Experimental results

V4O7 (Magnéli, insulating phase, V2-V4 sites, insulating phase, for V-V, 120 K) | measured | bond length 2.8 Å
BaNH (rocksalt-based, for Ba-N) | measured | bond length 2.9 Å
I2 (intramolecular distance in molecular crystal, for I-I) | measured | bond length 2.7 Å
Pb2MgTeO6 (cubic, for Te-O) | measured | bond length 1.9 Å